Experimental results

## CuBaSF (film, direct, undoped)
Experimental results
optical gap: 3.2 eV

## CdTe (transmission cut-on energy, optical transmission, 300 K)
Experimental results
optical gap: 1.46 eV

## PbI2 (n=1 exciton line forming the absorption edge, E perpendicular to c, reflectivity, 77 K)
Experimental results
optical gap: 2.5 eV

## Ga2O3 (C2/m, film, β, single-crystalline (-201) film, 298 K)
Experimental results
optical gap: 4.87 eV

## ZnO (film, deposited at 200 C, not annealed, spectroscopic ellipsometry)
Experimental results
optical gap: 3.19 eV

## ZnO (P63mc, film, wurtzite, Al-doped, 0.1 at.% Al, optical transmission)
Experimental results
optical gap: 3.46 eV

## InP (edge taken at absorption coefficient 10 cm-1, optical absorption edge, 300 K)
Experimental results
optical gap: 1.26 eV

## CdO (film, undoped, SILAR-grown)
Experimental results
optical gap: 2.23 eV

## TiO2 (film, anatase, undoped sol-gel film, diffuse reflectance spectroscopy)
Experimental results
optical gap: 3.3 eV

## CdCr2Se4 (Fd-3m, spinel, 298 K)
Experimental results
optical gap: 1.3 eV

## EuTe (film, epitaxial layer, absorption edge, optical transmission, 1.7 K)
Experimental results
optical gap: 2.25 eV

## CdS (P63mc, film, wurtzite, direct, nanocrystalline, chemical bath 3 h, annealed 300 C, Tauc plot)
Experimental results
optical gap: 2.5 eV

## Bi5Ti3FeO15 (film, Aurivillius, direct allowed transition, polycrystalline film, approximate)
Experimental results
optical gap: 3.3 eV

## WO3 (powder, monoclinic, indirect-type Tauc plot, untreated sample, diffuse reflectance Tauc plot)
Experimental results
optical gap: 2.47 eV

## Al2O3 (sapphire, approximate value)
Experimental results
optical gap: 9.5 eV

## As2Se3 (amorphous, approximate, 298 K)
Experimental results
optical gap: 1.9 eV

## HgGa2S4 (if interpreted as direct transitions, unpolarized absorption edge)
Experimental results
optical gap: 2.84 eV

## CuInSe2 (I-42d, chalcopyrite, 300 K)
Experimental results
optical gap: 1.02 eV

## HfO2 (film, ion-beam sputtered, deposition run 6 of 9, lowest gap, spectrophotometry)
Experimental results
optical gap: 4.86 eV

## TiO2 (I41/amd, film, anatase, indirect, doped with nominal 0.5 at.% Sm, Tauc plot)
Experimental results
optical gap: 3.45 eV

## SiC (P63mc, 4H, indirect exciton gap, free-exciton binding energy not added, photoluminescence, 2 to 4 K)
Experimental results
optical gap: 3.27 eV

## TiO2 (film, deposited at 350 °C, optical transmission and reflection)
Experimental results
optical gap: 3.46 eV

## ZrS3 (ZrSe3 type, optical absorption)
Experimental results
optical gap: 2.2 eV

## AgAlSnSe4 (298 K)
Experimental results
optical gap: 1.85 eV

## Ti0.91O2 (monolayer, exfoliated nanosheet, size-quantised, photocurrent spectroscopy)
Experimental results
optical gap: 3.8 eV

## Si (amorphous, film, approximate; solar-cell a-Si, normally hydrogenated)
Experimental results
optical gap: 1.75 eV

## Si (amorphous, film, hydrogenated a-Si:H, layers 50-200 A thick in superlattice)
Experimental results
optical gap: 1.72 eV

## Gd2O3 (Ia-3, film, C-form, UV absorption edge, 298 K)
Experimental results
optical gap: 5.45 eV

## Sr0.98Ba0.02SnO3 (powder, orthorhombic, UV-Vis reflectance)
Experimental results
optical gap: 3.97 eV

## TiO2 (film, diffuse reflectance spectroscopy)
Experimental results
optical gap: 3.1 eV

## Ce2O3
Experimental results
optical gap: 2.4 eV

## Ga2O3 (β, Mg-doped (010) substrate, direct absorption edge, polarised along the given axis, spectroscopic ellipsometry, along b)
Experimental results
optical gap: 4.74 eV